In0.37Ga0.63As (film, strained-layer superlattice, with InP) was studied experimentally, and its size of the conduction band offset equals 175 meV.
As measured, InP (low temperature, 100 A single quantum well, with In0.53Ga0.47As, InP's edge is higher) is found to have a size of the conduction band offset of 219 meV.
Zn0.76Cd0.24Se (with ZnSe) was studied experimentally, and its size of the conduction band offset equals 180 meV.
As measured, InP (superlattice, with Ga0.47In0.53As, InP's edge is higher) is found to have a size of the conduction band offset of 250 meV.
Al0.48In0.52As (film, direct interface, AlInAs grown on InP, MBE, with InP, Al0.48In0.52As's edge is higher) was studied experimentally, and its size of the conduction band offset equals 375 meV.
As measured, Si (film, strained Si1-yCy layer on Si, uncertainty 30 meV, with Si0.988C0.012, Si's edge is higher) is found to have a size of the conduction band offset of 80 meV.
As measured, In0.52Al0.48As (lattice-matched, type I, approximate, with In0.53Ga0.47As) is found to have a size of the conduction band offset of 500 meV.
Zn0.76Cd0.24Se (strained quantum well, approximate, with ZnSe, ZnSe's edge is higher) was studied experimentally, and its size of the conduction band offset equals 180 meV.